Laboratory data

YMnO3 (hexagonal YMnO3 type) by measurement -> Néel temperature 80 K
Pr2Br5 by measurement -> Néel temperature 50 K
FeOOH (β, non-stoichiometric, contains halide and water) by measurement -> Néel temperature 295 K
CeRh2Si2 by measurement -> Néel temperature 36 K
ZnFe2O4 (franklinite) by measurement -> Néel temperature 9 K
TbB4 (P4/mbm) by measurement -> Néel temperature 45 K